Values from experiment

Experiment gives Mg3Si2O5(OH)4 (Cm, at 589 nm, antigorite, least principal value) a refractive index of 1.56.
Experiment gives CaF2 (Fm-3m, at 1050 nm, fluorite, 300 K) a refractive index of 1.4286.
Experiments find that Tl2Mn(SO4)2(H2O)6 (at 589 nm, Tutton's salt, least principal value) has a refractive index of 1.5861.
Experiments find that LiTaO3 (at 750 nm, in the basal plane) has a refractive index of 2.159.